formula	electron–phonon coupling constant (experimental)
W (film, from electron relaxation time, Debye phonon spectrum assumed, 298 K)	0.26
Nb (empirical, from tunnelling, Tc and specific heat)	0.97
Ir	0.4
In0.8Sb0.2 (amorphous)	1.69
W (film, from relaxation rate using literature mean-square phonon frequency, 298 K)	0.26
Nb0.058Mo0.346Re0.139Ru0.380Rh0.077 (hcp)	0.7
Os (P63/mmc, hcp)	0.44
Nb3Ge	1.7